Experimental results

Q: What Néel temperature has been measured for V5S8?
A: 29 K.

Q: What Néel temperature has been measured for GdPd2Si2?
A: 19 K.

Q: What Néel temperature has been measured for Mn3Rh (atomically ordered)?
A: 853 K.

Task: give the experimental result for La2CuO4 (oxygen-poor phase in phase-separated oxygen-loaded La2CuO4+d).
Answer: Néel temperature 255 K

Q: What Néel temperature has been measured for Sr2Mn3Sb2O2 (Mn1 sublattice (MnO2 layers), approximate)?
A: 65 K.

Q: What Néel temperature has been measured for HoRh2Si2 (I4/mmm, ThCr2Si2 type, highest of successive magnetic transitions)?
A: 29.1 K.

Task: give the experimental result for CeRhSi3.
Answer: Néel temperature 1.6 K

Task: give the experimental result for FeF3.
Answer: Néel temperature 364.8 K

Task: give the experimental result for URu2Si2 (hidden-order transition with tiny antiferromagnetic moment).
Answer: Néel temperature 17.5 K

Task: give the experimental result for NdCo2Ge2.
Answer: Néel temperature 28 K

Q: What Néel temperature has been measured for Fe0.58Mn0.42TiO3 (approximate; reentrant spin glass below 27 K)?
A: 30.5 K.

Task: give the experimental result for PrSn3.
Answer: Néel temperature 8.5 K